Measured properties

Measurements on (NH4)MgPO4(H2O)6 (at 589 nm, struvite, least principal value, 298 K) yield a refractive index of 1.495.

Measurements on AsS (at 575 nm, realgar, middle principal value, 298 K) yield a refractive index of 2.707.

By experiment, one obtains for Ca(B(OH)4)2(H2O)2 (at 589 nm, hexahydroborite, middle principal value) a refractive index of 1.503.

Measurements on Pb2O(CrO4) (at 589 nm, phoenicochroite, middle principal value) yield a refractive index of 2.44.

By experiment, one obtains for Na2Sr3Zr(CO3)6(H2O)3 (P1, at 589 nm, weloganite, least principal value) a refractive index of 1.558.

Measurements on CdS (P63mc, at 550 nm, wurtzite) yield a refractive index of 2.57.

By experiment, one obtains for HgO (at 589 nm, montroydite, orthorhombic, middle principal value) a refractive index of 2.5.

Measurements on NaBa3Si2B7O16(OH)4 (at 589 nm, garrelsite, monoclinic) yield a refractive index of 1.633.